Reported measurements

## Co (enthalpy of atomization)
Experimental results
cohesive energy: 428 kJ/mol

## Mo (Im-3m, bcc, standard enthalpy of atomization, 298 K)
Experimental results
cohesive energy: 658 kJ/mol

## Cu
Experimental results
cohesive energy: 337 kJ/mol

## Sb (sublimation enthalpy to atoms at 298 K, 298 K)
Experimental results
cohesive energy: 264 kJ/mol

## Al (heat of atomization)
Experimental results
cohesive energy: 326 kJ/mol

## B (standard enthalpy of atomization)
Experimental results
cohesive energy: 563 kJ/mol

## B (heat of atomization at 25 C, 298 K)
Experimental results
cohesive energy: 560 kJ/mol

## Au (fcc, atomisation enthalpy at 298 K, 298 K)
Experimental results
cohesive energy: 354 kJ/mol

## Si (atomization enthalpy of standard state, 298 K)
Experimental results
cohesive energy: 450 kJ/mol

## Ba (sublimation enthalpy to monatomic gas at 298.15 K, 298.15 K)
Experimental results
cohesive energy: 179 kJ/mol

## Ir (heat of atomisation)
Experimental results
cohesive energy: 665 kJ/mol

## Y (heat of sublimation)
Experimental results
cohesive energy: 417 kJ/mol

## Zr (standard enthalpy of atomisation)
Experimental results
cohesive energy: 611 kJ/mol

## Pt (standard enthalpy of atomization)
Experimental results
cohesive energy: 566 kJ/mol

## P (white, enthalpy of atomization at 298 K, 298 K)
Experimental results
cohesive energy: 315 kJ/mol

## Se (atomisation enthalpy at 298.15 K, 298.15 K)
Experimental results
cohesive energy: 236 kJ/mol

## C (graphite, enthalpy of atomisation at 298.15 K, 298 K)
Experimental results
cohesive energy: 717 kJ/mol

## Sb (atomisation enthalpy at 298.15 K, 298 K)
Experimental results
cohesive energy: 262 kJ/mol

## Ni (enthalpy of atomization at 298 K, 298 K)
Experimental results
cohesive energy: 424 kJ/mol

## Au
Experimental results
cohesive energy: 364 kJ/mol

## Zr (standard sublimation enthalpy to atoms)
Experimental results
cohesive energy: 609 kJ/mol

## Mn (standard enthalpy of atomization at 25 C, most stable form, 298 K)
Experimental results
cohesive energy: 286 kJ/mol

## Ca (standard enthalpy of atomisation from standard state, not 0 K)
Experimental results
cohesive energy: 178 kJ/mol

## Fe (sublimation enthalpy at 298 K, 298 K)
Experimental results
cohesive energy: 416 kJ/mol